Q: What Young's modulus has been measured for Re (P63/mmc, hcp, 293 K)?
A: 469 GPa.

Task: give the experimental result for Al2O3 (ceramic, 99.5% purity, density 3.89 g/cm3, 293 K).
Answer: Young's modulus 372 GPa